Experimental results

Mg2(UO2)(CO3)3(H2O)18 (P21/c, at 589 nm, bayleyite, greatest principal value) by measurement -> refractive index 1.5
CaTe(CO3)O2 (at 589 nm, mroseite, greatest principal value) by measurement -> refractive index 1.89
ZrSiO4 (I41/amd, at 589 nm, zircon) by measurement -> refractive index 1.94
MgFe(SO4)2(OH)(H2O)7 (at 589 nm, botryogen, middle principal value) by measurement -> refractive index 1.53
Al(OH)3 (at 589.6 nm, bayerite, microcrystalline) by measurement -> refractive index 1.583
TeO2 (P41212, at 404.7 nm, paratellurite, in the basal plane) by measurement -> refractive index 2.4315
Ca2F2CO3 (at 589 nm, brenkite, middle principal value) by measurement -> refractive index 1.59
KAlSi3O8 (at 589 nm, low microcline, fully Al/Si ordered, least principal value) by measurement -> refractive index 1.518